Laboratory data

formula	unit cell (measured)
Sm5Co11C2 (hexagonal)	a = 5.148 Å, c = 10.744 Å